Values from experiment

Q: What Young's modulus has been measured for Bi (291 K)?
A: 32.4 GPa.

Q: What Young's modulus has been measured for KPb2Cl5 (P21/c, E1, approximate)?
A: 29.9 GPa.

Q: What Young's modulus has been measured for SiO2 (amorphous, drawn silica fibre, 298 K)?
A: 73.5 GPa.

Task: give the experimental result for Ir (fcc, 293 K).
Answer: Young's modulus 517 GPa

Task: give the experimental result for Hf (polycrystal, crystal bar, 0.72% Zr, vacuum annealed).
Answer: Young's modulus 138 GPa

Q: What Young's modulus has been measured for Ni (polycrystal, 99.95% purity, annealed, 298 K)?
A: 207 GPa.

Task: give the experimental result for SmS (Fm-3m, NaCl type, along [111]).
Answer: Young's modulus 68.5 GPa

Q: What Young's modulus has been measured for Si (along [110])?
A: 169.5 GPa.

Q: What Young's modulus has been measured for Al2O3 (R-3c, corundum, synthetic)?
A: 380 GPa.

Task: give the experimental result for MgF2 (polycrystal, hot-pressed).
Answer: Young's modulus 114 GPa

Q: What Young's modulus has been measured for KAl3Si3O10(OH)2 (muscovite, isotropic mean value for mineral)?
A: 78.9 GPa.

Task: give the experimental result for Cr2N.
Answer: Young's modulus 355 GPa